Laboratory data

Q: What density has been measured for Li3Bi (X-ray density)?
A: 5.03 g/cm³.

Task: give the experimental result for Se (P21/c, α-Se8 (monoclinic), X-ray density, 293 K).
Answer: density 4.4 g/cm³

Task: give the experimental result for NaI (cubic, 298 K).
Answer: density 3.667 g/cm³

Q: What density has been measured for NaAl3(PO4)2(OH)4 (P21/c, brazilianite, calculated from cell)?
A: 3.025 g/cm³.

Task: give the experimental result for K2Te (cubic).
Answer: density 2.51 g/cm³

Task: give the experimental result for Po (R-3m, β (simple rhombohedral)).
Answer: density 9.398 g/cm³

Q: What density has been measured for Fe(IO3)3 (293 K)?
A: 4.8 g/cm³.

Q: What density has been measured for Y3Sc2Ga3O12 (Ia-3d, garnet, undoped)?
A: 5.2 g/cm³.

Task: give the experimental result for Pu (α-Pu).
Answer: density 19.8 g/cm³

Task: give the experimental result for Zr2Pd (amorphous, melt-spun metallic glass, nominal composition).
Answer: density 7.97 g/cm³

Task: give the experimental result for MnO(OH) (manganite, specific gravity of natural mineral).
Answer: density 4.3 g/cm³

Task: give the experimental result for CaTiSiO5 (titanite, natural mineral, approximate).
Answer: density 3.51 g/cm³